| compound | hole mobility [cm²/(V s)], experimental |
|---|---|
| B (R-3m, β-rhombohedral) | 2 |
| SiC (F-43m, 1e+16 carriers per cm³, 3C, p-type, carriers is acceptor density, 300 K) | 40 |
| GaN (F-43m, zincblende, p-type, acceptor concentration 1e13 cm-3, 300 K) | 350 |
| InAs (F-43m, zincblende, lattice mobility) | 450 |
| PbTe (purest material, drift, 300 K) | 900 |
| SnTe (rock salt, 300 K) | 840 |
| PbSe (300 K) | 930 |
| SiC (4H, in the basal plane, 298 K) | 120 |